Measured properties

Researchers measured ZnO (donor, Zn_i 0/+, bulk, for Zn interstitial) and found that its defect level below the conduction band is 0.9 kcal/mol.